Reported measurements

According to lab measurements, Fe2.2C (ε') has a Curie temperature of 723 K.
According to lab measurements, Sn0.95Fe0.05O2 (dilute magnetic doping) has a Curie temperature of 610 K.
According to lab measurements, Sn0.946Mn0.054Te (5.5e+20 carriers per cm³) has a Curie temperature of 7.5 K.
In the laboratory, FeB shows a Curie temperature of 598 K.
According to lab measurements, Fe5(InTe4)2 (amorphous, weak ferromagnetism, susceptibility maximum at 10 G; reentrant spin glass below 15 K) has a Curie temperature of 32 K.
In the laboratory, Ba0.6Sr1.4Zn2Fe12O22 shows a Curie temperature of 323 K.
In the laboratory, MnAu4 (disordered fcc, atomically disordered, approximate) shows a Curie temperature of 120 K.
In the laboratory, ErRh4B4 (tetragonal, lambda anomaly, coincides with loss of superconductivity) shows a Curie temperature of 0.93 K.
In the laboratory, La0.7Ca0.3MnO3 (film, epitaxial, pulsed laser deposited) shows a Curie temperature of 250 K.
In the laboratory, Lu2Fe14B shows a Curie temperature of 534 K.
According to lab measurements, FeMn2O4 has a Curie temperature of 390 K.
In the laboratory, Eu0.96Gd0.04O shows a Curie temperature of 128 K.
According to lab measurements, EuS has a Curie temperature of 16 K.
In the laboratory, GdFe4P12 (Im-3, filled skutterudite) shows a Curie temperature of 23 K.
In the laboratory, RbNiF3 (6H) shows a Curie temperature of 145 K.
According to lab measurements, NdFe12B6 has a Curie temperature of 230 K.
According to lab measurements, Cr2Te3 has a Curie temperature of 182 K.
In the laboratory, Cu2OSeO3 (P213, approximate) shows a Curie temperature of 58 K.
In the laboratory, Ba2MgReO6 (Fm-3m, double perovskite) shows a Curie temperature of 18 K.
In the laboratory, Tb0.2Gd0.8 (P63/mmc, hcp) shows a Curie temperature of 280 K.
According to lab measurements, Fe56Mn24B20 (amorphous) has a Curie temperature of 162 K.
According to lab measurements, Sr2CrReO6 has a Curie temperature of 620 K.
In the laboratory, Fe2O3 (γ (maghemite)) shows a Curie temperature of 950 K.
In the laboratory, Mn2Ga shows a Curie temperature of 770 K.
In the laboratory, HoFeAl (P63/mmc, MgZn2 type) shows a Curie temperature of 92 K.
According to lab measurements, Ni1.5Fe1.25Sb0.25O4 has a Curie temperature of 710 K.
According to lab measurements, Co0.6Zn0.4Fe2O4 (Fd-3m, spinel) has a Curie temperature of 548 K.
In the laboratory, Ga0.9Mn0.1As (film, approximate, highly doped layers) shows a Curie temperature of 200 K.
In the laboratory, CuCr2Se3.6Br0.4 shows a Curie temperature of 375 K.
According to lab measurements, Li0.5Fe2.07Ga0.43O4 has a Curie temperature of 705 K.
According to lab measurements, UPt (Cmcm, CrB type) has a Curie temperature of 30 K.
According to lab measurements, Ho (approximate; transition from basal-plane spiral to conical structure with net moment) has a Curie temperature of 20 K.